Ti0.25Zr0.75 (P63/mmc, α (hcp)) by measurement -> superconducting temperature 1.2 K
LuRh4B4 (P42/nmc, CeCo4B4 type) by measurement -> superconducting temperature 11.5 K
La1.8Sr0.2CuO4 by measurement -> superconducting temperature 36 K
In (film, maximum reported for thin films) by measurement -> superconducting temperature 7 K